Researchers measured Mn2O3 (Pbca, α, 298 K) and found that its density is 4.9 g/cm³.